Q: What effective paramagnetic moment has been measured for Ni (from high-temperature Curie-Weiss susceptibility, for Ni)?
A: 1.6 μB.

Q: What effective paramagnetic moment has been measured for URu2Si2 (I4/mmm, ThCr2Si2 type, for U, along c)?
A: 3.5 μB.